| composition | Young's modulus [GPa], measured |
|---|---|
| Al2O3 (ceramic, α, sintered, near theoretical density) | 372 |
| Ir (fcc) | 519.4 |
| Mo (bcc) | 324.1 |
| Bi (polycrystal, cast block, average over directions) | 31.3 |
| Ag (293 K) | 84 |
| LiSrAlF6 (P-31c, trigonal, 300 K) | 109 |
| SiC (typical value) | 430 |
| Pt0.798Ir0.202 (1473 K) | 171.1 |
| SiO2 (quartz, whisker, tensile along whisker axis) | 76 |
| Al2O3 (R-3c, α, along axis of 125 um single-crystal fibre, 298 K) | 460 |
| Fe | 204 |
| BeO (ceramic, sintered, specific gravity 2.90) | 352 |
| Pt (fcc) | 166 |
| Cu | 128.9 |
| UB4 (293 K) | 441.3 |
| Cs (bcc, 298 K) | 1.716 |
| Fe0.938Si0.062 (Fe-3.2 wt% Si, along [110]) | 216 |
| ZrN (Fm-3m, NaCl type) | 397 |
| Sn (I41/amd, β (white tin), tetragonal) | 53.9 |
| Re (hexagonal) | 463 |
| CdTe | 40 |
| BN (cubic) | 860 |
| Si (whisker, along fibre axis) | 179 |
| Al (polycrystal, approximate, hot pressed and extruded powder, 298 K) | 70 |